composition, source, core-level binding energy [eV]
"Na2SiO3 (amorphous, O 1s, non-bridging oxygen, glass, for O)", measured, 530
"Mn2O3 (Mn 2p3/2, for Mn)", measured, 641.1
"S (S 2p1/2,3/2 doublet, position of maximum; S8; referenced to C 1s at 284.0 eV, for S)", measured, 163.2
"Cu (film, 3p, higher-energy peak of doublet, after 20 s sputtering, for Cu)", measured, 77.5
"Gd2O3 (3d5/2, relative to vacuum level, for Gd)", measured, 1193
"HfH1.6 (4f7/2, for Hf)", measured, 14.7
"CuCl2(H2O)2 (2p3/2, for Cu)", measured, 935.8
"Ti (2p3/2, C 1s reference 284.8 eV, for Ti)", measured, 454
"P2O5 (O 1s, for O)", measured, 533.5
"CuIn0.95Ga0.05Se2 (film, chalcopyrite, 2p, C1s reference at 284.7 eV, after argon ion etching, for Cu)", measured, 932.7
"Ga2O3 (film, 1s, film grown by photoelectrochemical oxidation of GaN, trace P, for O)", measured, 530.8
"Zn(OH)2 (Zn 2p3/2, for Zn)", measured, 1022.7
"NaCl (1s, for Na)", measured, 1077.4
"Na2O (1s, approximate, C 1s = 284.6 eV reference, for O)", measured, 529.7
"LiSO2F (film, 1s, component of mixed surface layer on Li, LiFSI electrolyte, for F)", measured, 688.3
"Ti (Ti 2p3/2, for Ti)", measured, 453.6